Values from experiment

As measured, RbF (298.15 K) is found to have a heat capacity of 50.51 J/(mol K).